composition, source, unit cell
Pb2FeV3O11 (powder), measured, "a = 11.385 Å, b = 5.641 Å, c = 7.497 Å"
Cs6Ge2Se6 (monoclinic), measured, "a = 16.28 Å, b = 13.528 Å, c = 9.621 Å"
"UN (Fm-3m, NaCl type)", measured, a = 4.884 Å
Cr2N (hexagonal), measured, a = 4.81 Å
U(MoO4)2 (sedovite), measured, "a = 3.36 Å, b = 11.08 Å, c = 6.42 Å"
"NbCr2 (P63/mmc, MgZn2 type (C14))", measured, "a = 4.93 Å, c = 8.07 Å"
"Cu2S (chalcocite, monoclinic)", measured, "a = 15.246 Å, b = 11.884 Å, c = 13.494 Å"
"Si (Fd-3m, diamond, high purity, in vacuum, 295.7 K)", measured, a = 5.431 Å